Laboratory data

Experiments find that Si (donor, for Mn-B pair) has a defect level below the conduction band of 0.53 eV.

Experiments find that SiC (10H, donor, heavily doped, nitrogen concentration about 3e18 cm-3, for N) has a defect level below the conduction band of 0.035 eV.

Experiments find that Si (substitutional, acceptor, mean of several measurements, for Au) has a defect level below the conduction band of 0.55 eV.

Experiment gives InP (for Fe) a defect level below the conduction band of 0.65 eV.

Experiment gives CdS (donor, first ionization, usual assignment, for Cd interstitial) a defect level below the conduction band of 0.05 eV.

Experiments find that Si (acceptor, charge transition =/-, for divacancy) has a defect level below the conduction band of 0.22 eV.

Experiments find that Si (donor (0/+), tentative assignment, for interstitial Ti-H2 complex) has a defect level below the conduction band of 0.56 eV.

Experiments find that Si (interstitial, for Ti) has a defect level below the conduction band of 0.08 eV.

Experiments find that Si (donor ionisation energy, for Sb) has a defect level below the conduction band of 0.039 eV.

Experiment gives ZnO (donor, for Zn interstitial, 298 K) a defect level below the conduction band of 0.46 eV.

Experiment gives Si (double acceptor, Zn 2-/1-, thermal ionization, for Zn) a defect level below the conduction band of 0.51 eV.

Experiments find that GaN (film, acceptor, optical threshold energy, tentative assignment, for Mg, 295 K) has a defect level below the conduction band of 3.1 eV.

Experiments find that Si (for Ta) has a defect level below the conduction band of 0.232 eV.

Experiments find that CdTe (deep donor, Cd site, for Sn) has a defect level below the conduction band of 0.85 eV.

Experiment gives SiC (P63mc, film, 4H, EH6/7 centre, for C vacancy) a defect level below the conduction band of 1.55 eV.

Experiment gives GaAs (from fitting over temperature range, for Cr, 77 to 300 K) a defect level below the conduction band of 0.8 eV.

Experiments find that GaAs (donor on Ga site, for Ge) has a defect level below the conduction band of 0.006 eV.

Experiments find that Ge (for Te) has a defect level below the conduction band of 0.1 eV.

Experiments find that Si (electron emission activation energy, n-type, electron-beam annealed, for phosphorus-vacancy complex) has a defect level below the conduction band of 0.44 eV.

Experiment gives Si (electron trap, neutron-irradiated float-zone, persists to 425 C anneal, for five-fold vacancy) a defect level below the conduction band of 0.46 eV.

Experiment gives Si (for vacancy-P complex (E center)) a defect level below the conduction band of 0.43 eV.

Experiment gives GaN (donor, extended-defect behaviour, linked to dislocations, for N vacancy) a defect level below the conduction band of 0.23 eV.

Experiments find that Si (acceptor, for iron-boron pair) has a defect level below the conduction band of 0.27 eV.

Experiments find that Si (acceptor, (0/-), activation enthalpy, for NiH complex) has a defect level below the conduction band of 0.17 eV.

Experiments find that GaN (double donor, approximate, for Ga interstitial) has a defect level below the conduction band of 0.8 eV.

Experiments find that Si (for Co) has a defect level below the conduction band of 0.39 eV.

Experiment gives GaP (isoelectronic trap, electron binding energy, for Zn-O nearest-neighbour complex) a defect level below the conduction band of 0.3 eV.

Experiment gives Si (acceptor, electron-irradiated, for vacancy-oxygen centre (A-centre)) a defect level below the conduction band of 0.16 eV.

Experiments find that CdTe (deep donor, Cl-doped crystals, tentative assignment, for Te antisite on Cd) has a defect level below the conduction band of 0.75 eV.

Experiment gives Si (NPN transistor, after 20 MeV Br ion then 110 keV electron irradiation, for vacancy-oxygen pair (VO)) a defect level below the conduction band of 0.183 eV.

Experiment gives Ge (diamond, donor, for P) a defect level below the conduction band of 0.012 eV.

Experiments find that Si (single-negative charge state, electron irradiated, for divacancy) has a defect level below the conduction band of 0.41 eV.